As measured, Pr0.88LaCe0.12CuO4 (electron-doped, oxygen-deficient (O4-y)) is found to have a superconducting temperature of 21 K.
Ti (α, hexagonal) was studied experimentally, and its superconducting temperature equals 0.42 K.
Nb0.62Ti0.38 (bcc β, 24 wt% Ti, optimum composition, approximate) was studied experimentally, and its superconducting temperature equals 9.8 K.
As measured, YBa2Cu3O7 (maximum Tc, oxygen content 7-x) is found to have a superconducting temperature of 93 K.
As measured, SrFe1.85Pd0.15As2 is found to have a superconducting temperature of 8.7 K.
As measured, V3Au (Pm-3n, A15, approximate, after heat treatment at 1000 C and 600 C) is found to have a superconducting temperature of 2.2 K.
Tl2Ba2CaCu2O8 (2212) was studied experimentally, and its superconducting temperature equals 115 K.
Mo0.219Re0.192Ru0.201Rh0.196Pt0.191 (P63/mmc, hcp) was studied experimentally, and its superconducting temperature equals 0.82 K.
Tc0.9936Ni0.0064 (hcp) was studied experimentally, and its superconducting temperature equals 7.5 K.
As measured, EuBa2Cu3O6S (tetragonal, nominal, one O replaced by S) is found to have a superconducting temperature of 85 K.
As measured, Sn (white) is found to have a superconducting temperature of 3.69 K.
As measured, Ba2DyCu3O7 (orthorhombic 1-2-3 perovskite, transition midpoint; oxygen content printed as 6+x, O7 nominal) is found to have a superconducting temperature of 91 K.